Researchers measured Pr (α, along a, 298 K) and found that its linear thermal expansion coefficient is 4.5 10⁻⁶/K.

Researchers measured Ni0.76Al0.24 (Pm-3m, L1_2, smoothed values, 1000 K) and found that its linear thermal expansion coefficient is 17 10⁻⁶/K.